Measured properties

Measurements on Ca(In0.5Ta0.5)O3 (perovskite, monoclinic) yield a unit cell of a = 3.97 Å, b = 3.96 Å, c = 3.97 Å.
Measurements on RbCl (298 K) yield a unit cell of a = 6.581 Å.
Measurements on ErVB4 (YCrB4 type, 298 K) yield a unit cell of b = 11.48 Å.
Measurements on RbN3 (I4/mcm, tetragonal F5_2) yield a unit cell of a = 6.308 Å, c = 7.537 Å.